Values from experiment

When In2O3 (Ia-3, film, 1.1e+21 carriers per cm³, bixbyite, doped with 15 wt% SnO2, Burstein-Moss shifted, optical transmission) is measured, the optical gap is 4.23 eV.
When Se (amorphous, from linear hν·K versus hν extrapolation, optical absorption, 298 K) is measured, the optical gap is 2.1 eV.